Values from experiment

In the laboratory, HfSi2 shows a density of 8 g/cm³.
According to lab measurements, Zn (at STP) has a density of 7.1 g/cm³.
According to lab measurements, NaOH has a density of 2 g/cm³.
According to lab measurements, HfBr4 (Pa-3, cubic) has a density of 4.9 g/cm³.
In the laboratory, Zr5Si3 shows a density of 5.9 g/cm³.
In the laboratory, V2O5(H2O)3 (navajoite) shows a density of 2.6 g/cm³.
In the laboratory, Ca(PO3)2 (amorphous, melt-derived metaphosphate glass) shows a density of 2.6 g/cm³.
According to lab measurements, Sr1.15Ba0.59Ca0.28Al3.97Fe0.01Si12.01O32(H2O)9.73 (P21/m, brewsterite) has a density of 2.5 g/cm³.
In the laboratory, Ho2Si2O7 (powder, type B (triclinic)) shows a density of 6.2 g/cm³.
In the laboratory, TiAl3 shows a density of 3.4 g/cm³.
In the laboratory, PBH3(NH2)3 (P21/c, X-ray density) shows a density of 1.1 g/cm³.
In the laboratory, Ni55Fe11Mn7Ga27 (polycrystal, spark plasma sintered, about 99% dense, nominal composition) shows a density of 8.4 g/cm³.
In the laboratory, Cu (film, electrodeposited, at least 99.9% Cu) shows a density of 8.9 g/cm³.
In the laboratory, Ca3Si2O7 (P21/c, rankinite, from X-ray cell) shows a density of 3 g/cm³.
In the laboratory, NaNO3 (273 K) shows a density of 2.3 g/cm³.
According to lab measurements, Ce (printed as specific gravity) has a density of 6.8 g/cm³.